Re6S8Br2 (probably indirect transition, p-type, in 0.5 M H2SO4, photocurrent action spectrum) by measurement -> optical gap 1.7 eV
CsHgYSe3 ((001) face, orthorhombic) by measurement -> optical gap 2.54 eV
LaH3 by measurement -> optical gap 1.87 eV
Fe2O3 (R-3c, film, α, annealed, indirect-type plot, 250 nm film on silica, optical absorption Tauc plot) by measurement -> optical gap 2.2 eV